Reported measurements

[measured] Ni (fcc, high-angle, 1643 K): grain-boundary energy = 0.93 J/m²
[measured] Ag (twin boundary): grain-boundary energy = 0.008 J/m²
[measured] Ag (Fm-3m, fcc, incoherent twin boundary): grain-boundary energy = 0.126 J/m²
[measured] Cu (high-angle boundary, 1303 K): grain-boundary energy = 0.45 J/m²
[measured] Cu (twin boundary, from ratio to grain boundary energy, 1223 K): grain-boundary energy = 0.028 J/m²
[measured] Al (general grain boundary): grain-boundary energy = 0.32 J/m²
[measured] Al ((111) face, (111) twin boundary, extrapolated to 0 K): grain-boundary energy = 0.075 J/m²
[measured] Fe (γ, general grain boundary, approximate, 1373 K): grain-boundary energy = 0.86 J/m²
[measured] Fe (polycrystal, gamma, fcc, average grain boundary, saturated with copper and sulphur, 1373 K): grain-boundary energy = 0.85 J/m²
[measured] TiO2 (polycrystal, grain-boundary excess enthalpy, nanocrystalline, 34 nm grains, high-pressure consolidated): grain-boundary energy = 1.28 J/m²
[measured] Cu (incoherent twin boundary, approximate): grain-boundary energy = 0.3 J/m²
[measured] H2O (ice I (hexagonal), 273 K): grain-boundary energy = 0.065 J/m²
[measured] Ni (disordered grain boundary): grain-boundary energy = 0.69 J/m²
[measured] Fe (γ, high-angle): grain-boundary energy = 0.85 J/m²
[measured] Cu (high-angle boundary, from groove-angle ratio and measured surface energy, 1123 K): grain-boundary energy = 0.61 J/m²
[measured] Ag (grain boundary): grain-boundary energy = 0.5 J/m²